Reported measurements

In the laboratory, CaS4O6 (at 589 nm, middle principal value) shows a refractive index of 1.5.
In the laboratory, Ba5(PO4)3Cl (at 589 nm, along c) shows a refractive index of 1.7.
In the laboratory, ZnSe (at 6250 nm) shows a refractive index of 2.4.
According to lab measurements, HgCl (I4/mmm, at 671 nm, calomel, in the basal plane) has a refractive index of 2.
According to lab measurements, Na3MgCl(CO3)2 (Fd-3, at 671 nm, northupite, Li line, natural crystals) has a refractive index of 1.5.
In the laboratory, KMg3AlSi3O10F2 (at 589 nm, fluorphlogopite, monoclinic, middle principal value) shows a refractive index of 1.5.
According to lab measurements, CuFe(SO4)2(OH)(H2O)4 (P21/m, at 589 nm, guildite, greatest principal value) has a refractive index of 1.7.
According to lab measurements, Nd2(SO4)3(H2O)5 (C2/c, at 589.3 nm, monoclinic C2/c, greatest principal value) has a refractive index of 1.6.